Laboratory data

In the laboratory, ZrC (298 to 1073 K) shows a linear thermal expansion coefficient of 6.65 10⁻⁶/K.

According to lab measurements, CaCO3 (aragonite, along principal axis 1 of 3) has a linear thermal expansion coefficient of 10 10⁻⁶/K.

In the laboratory, Sn (solder, manufacturer's data) shows a linear thermal expansion coefficient of 23 10⁻⁶/K.

In the laboratory, SnO2 (P42/mnm, cassiterite, along c) shows a linear thermal expansion coefficient of 4.86 10⁻⁶/K.

In the laboratory, Mg2SiO4 (polycrystal, forsterite, 373 to 473 K) shows a linear thermal expansion coefficient of 9.4 10⁻⁶/K.

In the laboratory, ThGeO4 (I41/a, α, scheelite, along a, 293 to 793 K) shows a linear thermal expansion coefficient of 3.1 10⁻⁶/K.

In the laboratory, Al2O3 (ceramic, 99.6% alumina, 298 to 1073 K) shows a linear thermal expansion coefficient of 8 10⁻⁶/K.

In the laboratory, TaC (ceramic, mean up to this temperature) shows a linear thermal expansion coefficient of 8.4 10⁻⁶/K.